Reported measurements

compound & method & diffusion prefactor D0 [cm²/s] \\
\hline
CdO (small crystals and pressed pellets, for O, 903 to 1128 K) & experiment & 3800000 \\
Ti0.926Co0.074 (for Ti, 1073 to 1723 K) & experiment & 0.079 \\
CdTe (for Te, 973 to 1173 K) & experiment & 0.00017 \\
ZrH1.54 (for H, 313 to 393 K) & experiment & 6e-05 \\
Nb (for C) & experiment & 0.0093 \\
Er (for Er) & experiment & 4.5 \\
Si (amorphous, film, hydrogenated a-Si:H, deposited at 300 C, approximate, for H) & experiment & 0.03 \\
NiO (for Ni, 973 to 1673 K) & experiment & 0.017 \\
Si (singly negative vacancy component, for Si) & experiment & 16 \\
Ag (fcc, monovacancy term of two-exponential fit, for Ag) & experiment & 0.04 \\
Al0.2083Ni0.7416Ti0.0501 (for Ni, 1173 to 1573 K) & experiment & 0.039 \\
Si (Al-rich epitaxial layer source, for Al) & experiment & 1.4 \\